By experiment, one obtains for U0.95Gd0.05Al2 (for Gd) an effective paramagnetic moment of 8.5 μB. By experiment, one obtains for VBr2 (at the stated temperature, no Weiss correction, for V, 90 K) an effective paramagnetic moment of 1.82 μB. Measurements on Cr0.981Co0.019 (for Co) yield an effective paramagnetic moment of 2.3 μB. By experiment, one obtains for CoTiO3 (R-3, ilmenite, for Co) an effective paramagnetic moment of 5.46 μB. By experiment, one obtains for HoNi2Si2 (for Ho) an effective paramagnetic moment of 10.58 μB. Measurements on TbH2.88 (for Tb) yield an effective paramagnetic moment of 9.5 μB. By experiment, one obtains for GdCl3 (for Gd) an effective paramagnetic moment of 7.75 μB. By experiment, one obtains for K3Fe(CN)6 (for Fe) an effective paramagnetic moment of 2.13 μB. Measurements on (NH4)2Co(SO4)2(H2O)6 (for Co, along principal magnetic axis 3, 296 K) yield an effective paramagnetic moment of 4.86 μB. Measurements on Sr2CoO4 (K2NiF4 type, for Co) yield an effective paramagnetic moment of 3.72 μB. Measurements on CrCl2 (fit above 225 K, for Cr) yield an effective paramagnetic moment of 4.88 μB. Measurements on MnAu2 (tetragonal, for Mn) yield an effective paramagnetic moment of 5.05 μB. Measurements on Nd2S3 (β, for Nd, 298 K) yield an effective paramagnetic moment of 3.37 μB. Measurements on Gd (α, for Gd, 298 K) yield an effective paramagnetic moment of 7.98 μB. Measurements on NdN (Fm-3m, NaCl type, for Nd) yield an effective paramagnetic moment of 3.7 μB. Measurements on Pr (α, for Pr, 15 to 290 K) yield an effective paramagnetic moment of 3.34 μB. Measurements on K2Ni2O5 (tetragonal, for Ni) yield an effective paramagnetic moment of 1.6 μB. Measurements on YBa2Cu3O7 (orthorhombic, average per Cu ion, for Cu) yield an effective paramagnetic moment of 0.29 μB. By experiment, one obtains for Gd4Bi3 (I-43d, anti-Th3P4 type, for Gd) an effective paramagnetic moment of 8.8 μB. Measurements on Cs2NaUCl6 (below 20 K, for U) yield an effective paramagnetic moment of 2.49 μB. Measurements on Ce (γ, paramagnetic state, for Ce, 298 K) yield an effective paramagnetic moment of 2.52 μB. By experiment, one obtains for GdRh4B4 (Curie-Weiss fit just above the ordering temperature, for Gd) an effective paramagnetic moment of 7.94 μB. By experiment, one obtains for NdSe (Fm-3m, cubic, for Nd) an effective paramagnetic moment of 3.5 μB. By experiment, one obtains for LaCoO3 (R-3c, polycrystal, rhombohedral perovskite, bulk sample, fitted above 150 K, for Co) an effective paramagnetic moment of 3.48 μB.